Reported measurements

Q: What static permittivity has been measured for Ba2NaNb5O15 (orthorhombic, along b, 303 K)?
A: 242.

Task: give the experimental result for MgO (Fm-3m, rock salt, constant strain (clamped)).
Answer: static permittivity 9.6

Task: give the experimental result for BaLa4Ti4O15 (ceramic, cation-deficient hexagonal perovskite, grain-oriented (textured, [001]) ceramic, microwave frequency).
Answer: static permittivity 53

Q: What static permittivity has been measured for SiO2 (amorphous, at 9.4 GHz, 293 K)?
A: 3.81.

Q: What static permittivity has been measured for Na0.52K0.435Li0.045Nb0.905Sb0.045Ta0.05O3 (ceramic)?
A: 1009.

Task: give the experimental result for BaSO4 (baryte, field along vibration direction of least refractive index, least principal value).
Answer: static permittivity 7.7

Q: What static permittivity has been measured for ZnO (P63mc, wurtzite, 298 K)?
A: 11.

Q: What static permittivity has been measured for Ba4(Sm0.28Nd0.72)9.33Ti18O54 (ceramic, microwave frequency)?
A: 82.7.

Task: give the experimental result for PbZn0.3067Nb0.6133Ti0.08O3 (perovskite, constant stress, poled along pseudocubic [111], along [111]).
Answer: static permittivity 1000

Task: give the experimental result for La10MgTi9O34 (ceramic, at 5.9 GHz).
Answer: static permittivity 29

Task: give the experimental result for LiTaO3 (clamped (constant strain), in the basal plane, 298 K).
Answer: static permittivity 41

Task: give the experimental result for Na0.76Ca0.24Al1.24Si2.76O8 (plagioclase, var. oligoclase, at radio frequencies).
Answer: static permittivity 6.03

Task: give the experimental result for LiNbO3 (R3c, clamped (constant strain), along c).
Answer: static permittivity 29

Task: give the experimental result for Pb(Mg0.3333Nb0.6667)0.7Ti0.3O3 (poled along plate thickness, (100) plate, along [100]).
Answer: static permittivity 6334

Q: What static permittivity has been measured for Si3N4 (amorphous, film, at 1 kHz, plasma-deposited silicon nitride, nominal composition)?
A: 6.4.

Task: give the experimental result for Al2O3 (ceramic, nominal 99.5% Al2O3, at 1 kHz, 298 K).
Answer: static permittivity 9.8

Q: What static permittivity has been measured for Li2B4O7 (free (constant stress), at 1 kHz, along a, 298 K)?
A: 9.32.

Task: give the experimental result for SiO2 (amorphous, fused silica, low audio frequency, representative value, 298 K).
Answer: static permittivity 3.8

Q: What static permittivity has been measured for Al2O3 (approximate)?
A: 10.

Task: give the experimental result for Pb0.45Ca0.55(Fe0.5Nb0.5)0.95Zr0.05O3 (ceramic, at microwave frequency).
Answer: static permittivity 87

Task: give the experimental result for PbZr0.5Ti0.5O3 (film, 350 nm thick sol-gel film, Pt/PZT/Pt capacitor).
Answer: static permittivity 577

Task: give the experimental result for Pb0.8Ca0.2Zr0.8Fe0.1Nb0.1O3 (ceramic, microwave frequency).
Answer: static permittivity 336

Task: give the experimental result for GaSb (at photon energy equal to exciton binding energy).
Answer: static permittivity 15.69

Task: give the experimental result for NH4H2PO4 (tetragonal paraelectric, along c, 293 K).
Answer: static permittivity 14